Experimental results

composition, source, unit cell
"Ir3Ge7 (Im-3m, Ir3Sn7 type)", experimental, a = 8.752 Å
"Fe2O3 (P213, maghemite (gamma), synthetic)", experimental, a = 8.339 Å
"CaAl2Si2O7(OH)2(H2O) (lawsonite, approximate)", experimental, "a = 8.8 Å, c = 5.8 Å"
P4N4Br8, experimental, "a = 11.18 Å, c = 6.29 Å"